Values from experiment

In the laboratory, Pt (enthalpy of vaporisation at 298.15 K, 298.15 K) shows a cohesive energy of 565 kJ/mol. In the laboratory, Mg (enthalpy of atomisation) shows a cohesive energy of 147.7 kJ/mol.